[measured] Cu (annealed): Poisson's ratio = 0.34
[measured] NiAl (Pm-3m, B2, 298 K): Poisson's ratio = 0.31
[measured] C (graphite, in-plane stress, in-plane contraction, from compliances, in the basal plane): Poisson's ratio = 0.16
[measured] Al2O3 (ceramic, 99.5% pure, 3.89 g/cm3): Poisson's ratio = 0.2
[measured] UO2 (Fm-3m, fluorite, sample density 10.37 g/cm3, 298 K): Poisson's ratio = 0.3
[measured] Al2O3 (isotropic average from single-crystal constants, 300 K): Poisson's ratio = 0.23
[measured] Pr: Poisson's ratio = 0.3
[measured] Mo (bcc, from measured elastic constants, loading along [001], along [001]): Poisson's ratio = 0.26
[measured] MgAl2O4 (isotropic, derived from measured elastic moduli, 300 K): Poisson's ratio = 0.28
[measured] AlN (reinforcement particles): Poisson's ratio = 0.25
[measured] Pt60Ni15P25 (amorphous, 298 K): Poisson's ratio = 0.42
[measured] Th (polycrystal, derived from measured Young's and shear moduli, 573 K): Poisson's ratio = 0.27
[measured] Si (n-type, along [100], 298 K): Poisson's ratio = 0.28
[measured] AgCl (Fm-3m, rock salt, from stiffness constants, along [100]): Poisson's ratio = 0.38
[measured] NaF (polycrystal, cubic, polycrystal average from single-crystal data, 293 K): Poisson's ratio = 0.24
[measured] TlBr (Pm-3m): Poisson's ratio = 0.33